Reported measurements

- Tm2O3 (1s, referenced to C 1s at 285.0 eV, for O): core-level binding energy (measured) 529.6 eV
- NaCl (1s, on free-atom (vacuum level) scale, for Na): core-level binding energy (measured) 1077.4 eV
- Al2O3 (film, 2p, in passive film on Ni superalloy, for Al): core-level binding energy (measured) 74 eV
- SnO2 (O 1s, for O): core-level binding energy (measured) 530.1 eV